According to lab measurements, Bi2Sr2CaCu2O8 (film, 2212, approximate, MOCVD film) has a superconducting temperature of 80 K.